Reported measurements

Task: give the experimental result for Pb0.97La0.03Zr0.52Ti0.48O3 (ceramic, tetragonal perovskite, undoped).
Answer: unit cell a = 4.043 Å, c = 4.13 Å

Q: What unit cell has been measured for Cu3Sn (D0_a)?
A: c = 4.775 Å.